Experimental results

Q: What band gap has been measured for YFeO3 (n-type electrode)?
A: 2.6 eV.

Task: give the experimental result for MgO (Fm-3m, rocksalt, direct).
Answer: band gap 7.67 eV

Q: What band gap has been measured for CdSiAs2 (I-42d, chalcopyrite)?
A: 1.55 eV.

Task: give the experimental result for SiC (P63mc, 4H, indirect, exciton energy gap (exciton binding energy not added), 4 K).
Answer: band gap 3.26 eV

Q: What band gap has been measured for SiO2 (amorphous, approximate value)?
A: 8.1 eV.

Task: give the experimental result for CeO2 (approximate, O 2p to empty Ce 4f).
Answer: band gap 3.0 eV

Task: give the experimental result for GaAs (direct, 300 K).
Answer: band gap 1.43 eV

Q: What band gap has been measured for CuAlS2 (I-42d, chalcopyrite, 298 K)?
A: 3.5 eV.

Q: What band gap has been measured for ZnS?
A: 3.9 eV.

Task: give the experimental result for SnS2 (2H, indirect).
Answer: band gap 2.2 eV

Task: give the experimental result for GaSb (thermal gap, 298 K).
Answer: band gap 0.69 eV

Q: What band gap has been measured for LaMnO3?
A: 1.1 eV.

Task: give the experimental result for K3WO3F3 (monoclinic, 298 K).
Answer: band gap 4.3 eV

Task: give the experimental result for Cs2TiBr6.
Answer: band gap 1.82 eV

Q: What band gap has been measured for Te (hexagonal, direct, 4 K)?
A: 0.33 eV.

Task: give the experimental result for CuInS2 (direct, 300 K).
Answer: band gap 1.55 eV

Q: What band gap has been measured for CrSi2 (film, indirect, polycrystalline film, optical)?
A: 0.35 eV.

Q: What band gap has been measured for Ga0.8In0.2As0.12Sb0.88 (film, p-type, MBE-grown)?
A: 0.59 eV.

Task: give the experimental result for GaN (film, direct, from band-edge PL peak, photoluminescence, 298 K).
Answer: band gap 3.4 eV

Task: give the experimental result for Gd2O3 (film, photoconductivity).
Answer: band gap 5.8 eV

Task: give the experimental result for MnSi1.73 (film, from resistivity above 500 K, approximate, resistivity vs temperature).
Answer: band gap 0.45 eV

Task: give the experimental result for CuBr (γ, direct, 298 K).
Answer: band gap 2.91 eV

Task: give the experimental result for CsI (Tl- or Na-doped scintillator).
Answer: band gap 6.4 eV

Q: What band gap has been measured for GaN (298 K)?
A: 3.24 eV.